Experimental results

formula & method & extinction coefficient \\
\hline
Cu (at 10000 nm) & experiment & 59.29 \\
Co (at 2480 nm, along c) & experiment & 7.19 \\
Nb (at 633 nm) & experiment & 2.86 \\
GaAs (at 590.4 nm, pseudo-optical function, no overlayer correction) & experiment & 0.24 \\
Ge (at 97560 nm) & experiment & 0.00241 \\
As2Se3 (at 620 nm, along c) & experiment & 0.082 \\
Al (film, at 7000 nm, unannealed film, 89% dense, 78 K) & experiment & 52 \\
Ag (film, at 550 nm) & experiment & 3.32 \\
Ru (at 633 nm, along c) & experiment & 4.71 \\
Ag (at 500 nm) & experiment & 2.94 \\
Bi (at 633 nm) & experiment & 3 \\
Co (at 500 nm) & experiment & 3.72 \\
W (at 670.2 nm, 298 K) & experiment & 2.95 \\
LaF3 (film, at 193 nm, hexagonal, depends on deposition conditions) & experiment & 0.0003 \\
Ag (at 590 nm) & experiment & 3.66 \\
Al (film, at 800 nm, unannealed film, 89% dense, 78 K) & experiment & 6 \\
Ag (film, at 1000 nm, chemically deposited, 298 K) & experiment & 6.96 \\
Na (film, at 404.7 nm, vacuum deposited) & experiment & 1.56 \\
Au (at 10600 nm) & experiment & 53.4 \\
As28Se72 (amorphous, film, at 632.8 nm, after halogen lamp exposure) & experiment & 0.037 \\
Al (film, at 650 nm) & experiment & 7.11 \\
Mn (at 257 nm) & experiment & 1.186 \\
AgInTe2 (amorphous, film, at 650 nm) & experiment & 0.6 \\
Bi (at 589 nm) & experiment & 2.8 \\